Values from experiment

Task: give the experimental result for Nb6C5.
Answer: unit cell a = 5.461 Å, b = 9.458 Å, c = 5.461 Å

Task: give the experimental result for ErNiB4 (YCrB4 type, 298 K).
Answer: unit cell b = 11.544 Å

Q: What unit cell has been measured for NaFe3(SO4)2(OH)6 (natrojarosite, synthetic)?
A: a = 7.335 Å.

Q: What unit cell has been measured for InGaMgO4 (R-3m, (1,1)-type)?
A: c = 25.89 Å.

Q: What unit cell has been measured for CuPb3TeO5(OH)2(CO3) (agaite, orthorhombic)?
A: a = 10.652 Å, b = 9.163 Å, c = 9.601 Å.

Task: give the experimental result for Pr2(SO4)3(H2O)8 (monoclinic).
Answer: unit cell a = 13.675 Å

Task: give the experimental result for BaTiO3 (orthorhombic perovskite, cell with a and b near 4.01 times root 2).
Answer: unit cell c = 3.99 Å

Q: What unit cell has been measured for Sc (α)?
A: a = 3.309 Å, c = 5.273 Å.

Q: What unit cell has been measured for CuTe2Br (CuTe2Cl type)?
A: a = 8.358 Å, b = 4.951 Å, c = 15.704 Å.

Task: give the experimental result for Al12Mg17 (I-43m, alpha-Mn type).
Answer: unit cell a = 10.5 Å

Q: What unit cell has been measured for Ce9.33(SiO4)6O2 (P63/m, powder, apatite)?
A: a = 9.657 Å, c = 7.121 Å.

Task: give the experimental result for KIO3 (triclinic).
Answer: unit cell a = 7.708 Å, b = 7.722 Å, c = 7.689 Å

Q: What unit cell has been measured for Na2Se (Fm-3m, CaF2 type)?
A: a = 6.82 Å.

Task: give the experimental result for In (face-centred tetragonal, face-centred tetragonal cell, 293 K).
Answer: unit cell a = 4.598 Å

Task: give the experimental result for PbSe (film, tangential, 175 nm epitaxial layer on KCl(100), 0.16% strain).
Answer: unit cell a = 6.136 Å

Q: What unit cell has been measured for K2(VO)3(P2O7)2 (α)?
A: a = 17.407 Å, b = 11.344 Å, c = 7.296 Å.